Laboratory data

- CuCl2(H2O)2 (approximate value): Néel temperature (measured) 4 K
- FeGe2 (I4/mcm, CuAl2 type, approximate): Néel temperature (measured) 270 K
- NdFe0.5V0.5O3 (G-type): Néel temperature (measured) 304 K
- MnO2 (β, transition to helical magnetic state): Néel temperature (measured) 92 K